Experimental results

MnSiO3 (at 589 nm, rhodonite, natural mineral, Pajsberg, may contain Ca, least principal value) by measurement -> refractive index 1.72
Ca5(AsO4)3(OH) (at 589 nm, johnbaumite, single value) by measurement -> refractive index 1.687
Ca3Fe2(SiO4)3 (Ia-3d, at 589 nm, andradite garnet, end-member value) by measurement -> refractive index 1.887
MgF2 (film) by measurement -> refractive index 1.42